Values from experiment

Eu2O3 (at 589 nm, B) | measured | refractive index 2.07
Tm2O3 (at 589 nm, B) | measured | refractive index 2.015
CaB3O3(OH)5(H2O)4 (at 589 nm, inyoite, least principal value) | measured | refractive index 1.495
AgCN (at 589 nm, least principal value) | measured | refractive index 1.685
KNbO3 (at 514 nm, along b) | measured | refractive index 2.4
KAlSi3O8 (at 589 nm, adularia, natural, 92.8 mol% Or, 6.6% Ab, middle principal value) | measured | refractive index 1.523
SiO2 (at 794.8 nm, quartz, relative to air, in the basal plane, 288 K) | measured | refractive index 1.5385
Mg3(BO3)2 (at 589 nm, kotoite, natural, Hol Kol, least principal value) | measured | refractive index 1.652
H2O (ice, visible) | measured | refractive index 1.309
FeSiO3 (at 589 nm, orthoferrosilite, middle principal value) | measured | refractive index 1.79
Mg9B2O12(H2O)8 (at 589 nm, wightmanite, least principal value) | measured | refractive index 1.585
CdS (near band gap, long-wavelength side, 300 K) | measured | refractive index 2.5
MgF2 (sellaite) | measured | refractive index 1.38
AlAs (at the band-gap energy) | measured | refractive index 3.18
HCa2Fe2Si5O15 (at 589 nm, babingtonite, middle principal value) | measured | refractive index 1.731
LiNa5Mo9O30 (at 636.5 nm, greatest principal value) | measured | refractive index 2.0414
NH4H2PO4 (at 1000 nm, tetragonal, along c) | measured | refractive index 1.4694
MgO (at 671 nm, periclase, synthetic) | measured | refractive index 1.7307
BaSO4 (Pnma, at 589 nm, baryte, natural, about 3% Sr, middle principal value) | measured | refractive index 1.638
Na2H2P2O6(H2O)6 (at 589 nm, middle principal value) | measured | refractive index 1.4897
TiO2 (film, at 530 nm, evaporated from TiO, substrate 400 C) | measured | refractive index 2.56
MnSe (long-wavelength limit, n infinity) | measured | refractive index 2.83
PbNb4O11 (at 457.9 nm, along a, 298 K) | measured | refractive index 2.4754
CoSiF6(H2O)6 (at 589 nm, greatest principal value) | measured | refractive index 1.3872